As measured, Al2SiO5 (andalusite, 298.15 K) is found to have a formation enthalpy of -2587.5 kJ/mol.
MnTiO3 (298 K) was studied experimentally, and its formation enthalpy equals -1358.5 kJ/mol.
As measured, Al2O3 (corundum, 298 K) is found to have a formation enthalpy of -1674.8 kJ/mol.
As measured, Na5Al3F14 (P4/mnc, chiolite, 298.15 K) is found to have a formation enthalpy of -7581.4 kJ/mol.
As measured, FeCl2 (298 K) is found to have a formation enthalpy of -341.2 kJ/mol.
As measured, K2SeO3 (298.15 K) is found to have a formation enthalpy of -981.09 kJ/mol.
As measured, AlCl3 (CrCl3 type, 298 K) is found to have a formation enthalpy of -704 kJ/mol.
As measured, NaNO3 (298.15 K) is found to have a formation enthalpy of -467.58 kJ/mol.
As measured, BeI2(NH3)6 (298.15 K) is found to have a formation enthalpy of -1034.3 kJ/mol.
As measured, Ba3(AsO4)2 (R-3m, trigonal, 298 K) is found to have a formation enthalpy of -3421 kJ/mol.
Rb2CO3 (298 K) was studied experimentally, and its formation enthalpy equals -1133 kJ/mol.
NiF2 (298 K) was studied experimentally, and its formation enthalpy equals -667 kJ/mol.
As measured, AlI3 (polycrystal, 298.15 K) is found to have a formation enthalpy of -302.92 kJ/mol.
BaTiO3 (α, 298 K) was studied experimentally, and its formation enthalpy equals -1651.8 kJ/mol.
As measured, RbClO4 (298 K) is found to have a formation enthalpy of -435 kJ/mol.
B4C (298 K) was studied experimentally, and its formation enthalpy equals -71.58 kJ/mol.
As measured, MgSO4(H2O)4 (298 K) is found to have a formation enthalpy of -2495.3 kJ/mol.
MgTe (wurtzite, 298 K) was studied experimentally, and its formation enthalpy equals -209.3 kJ/mol.
As measured, Cu2O is found to have a formation enthalpy of -168 kJ/mol.
Ca12Al14O33 (298 K) was studied experimentally, and its formation enthalpy equals -19430 kJ/mol.
As measured, KOH (298 K) is found to have a formation enthalpy of -427 kJ/mol.
Be2C (cubic, 298 K) was studied experimentally, and its formation enthalpy equals -117.2 kJ/mol.
As measured, UO2SeO3 (298.15 K) is found to have a formation enthalpy of -1522.2 kJ/mol.
TaBr5 was studied experimentally, and its formation enthalpy equals -606 kJ/mol.